Experimental results

[measured] FeCl3(H2O)3.5 (congruent, hydrate in water system): melting point = 32.5 °C
[measured] KNO3: melting point = 334 °C
[measured] Na2CuP1.5As0.5O7 (C2/c, β-Na2CuP2O7 type): melting point = 688 °C
[measured] CaAl12O19 (hexagonal): melting point = 1850 °C
[measured] KAlO2: melting point = 2260 °C
[measured] Na5Nd9F32 (incongruent): melting point = 1056 °C
[measured] Cu2GeTe3: melting point = 504 °C
[measured] RbCl (cubic): melting point = 714 °C